Experimental results

Q: What grain-boundary energy has been measured for Fe (bcc)?
A: 0.8 J/m².

Task: give the experimental result for Au (polycrystal, average high-angle boundaries, 1273 K).
Answer: grain-boundary energy 0.39 J/m²

Q: What grain-boundary energy has been measured for W (general grain boundary, approximate, 1773 K)?
A: 1 J/m².

Q: What grain-boundary energy has been measured for Ag (strongly disoriented (high-angle) boundaries, 1023 K)?
A: 0.46 J/m².

Q: What grain-boundary energy has been measured for W (2273 K)?
A: 1.1 J/m².

Task: give the experimental result for Ag (general high-angle grain boundary, mean, 1173 K).
Answer: grain-boundary energy 0.38 J/m²

Q: What grain-boundary energy has been measured for Al (fcc, twin boundary on (111))?
A: 0.075 J/m².

Task: give the experimental result for Cu (polycrystal, high-angle, 1338 K).
Answer: grain-boundary energy 0.53 J/m²